Values from experiment

formula, source, superconducting temperature [K]
W (mean of repeated cooldowns), experimental, 0.01558
"YBa2Cu3O7 (Pmmm, ortho-I, oxygen content approximately 7)", experimental, 90
"(W0.6Ru0.4)80P20 (amorphous, melt-quenched metallic glass)", experimental, 4.25
Al (fcc), experimental, 1.18
UPt3 (upper of two superconducting transitions), experimental, 0.55
"Sr3Ir4Sn13 (Pr3Rh4Sn13 type, cP40)", experimental, 5.1
VRu (B-2), experimental, 5
"BSr2Ca3Cu4O11 (B-1234, highest reported, ideal formula)", experimental, 110
Nb2SC (carbon content 0.8-1), experimental, 5
"Nb3Al0.5Ga0.5 (Pm-3n, A15)", experimental, 19
Mo6Se8 (Chevrel phase), experimental, 7.3
Pr0.4Y0.6Ba2Cu3O7 (2.5% of rare earth sites occupied by Yb), experimental, 42